Measured properties

Experiments find that La2S3 (cubic) has a linear thermal expansion coefficient of 9.9 10⁻⁶/K. Experiment gives ZrSi (approximate value, 473 to 1273 K) a linear thermal expansion coefficient of 8 10⁻⁶/K. Experiment gives LaCoO3 a linear thermal expansion coefficient of 21.5 10⁻⁶/K. Experiments find that SiO2 (amorphous, silica glass, 823 K) has a linear thermal expansion coefficient of 0.5 10⁻⁶/K. Experiment gives SiC (α, hexagonal) a linear thermal expansion coefficient of 5.68 10⁻⁶/K. Experiments find that Mn0.94Fe0.06NiGe (average, giant negative expansion range with first-order transitions, 231 to 338 K) has a linear thermal expansion coefficient of -60.7 10⁻⁶/K. Experiments find that Zn(PO3)2 (amorphous, 298 K) has a linear thermal expansion coefficient of 6.8 10⁻⁶/K. Experiments find that C (polycrystal, graphite, pyrographite, oriented crystallites, along c) has a linear thermal expansion coefficient of 20 10⁻⁶/K. Experiment gives Ge (Fd-3m, diamond, 1073 K) a linear thermal expansion coefficient of 8.7 10⁻⁶/K. Experiments find that Y (along c, 500 K) has a linear thermal expansion coefficient of 19.5 10⁻⁶/K. Experiments find that H2O (ice, 263 K) has a linear thermal expansion coefficient of 52 10⁻⁶/K. Experiments find that In (294 K) has a linear thermal expansion coefficient of 32.9 10⁻⁶/K.